Laboratory data

In the laboratory, Al (99% pure, 223 K) shows a thermal conductivity of 208 W/(m K).
According to lab measurements, ZrNiSn (half-Heusler, 298 K) has a thermal conductivity of 11.4 W/(m K).